Reported measurements

composition, source, magnetic anisotropy constant [MJ/m³]
"Fe0.10Co0.40Ni0.50 (Fm-3m, fcc, K1; alloy percentages not stated as at.% or wt.%, 478 K)", measured, -0.00543